Laboratory data

compound & method & shear modulus [GPa] \\
\hline
Er (polycrystal, 300 K) & experiment & 27 \\
ZrB2 & experiment & 221 \\
ZnO & experiment & 47 \\
Tl (α (hexagonal)) & experiment & 2.8 \\
Fe (α, along [111]) & experiment & 61 \\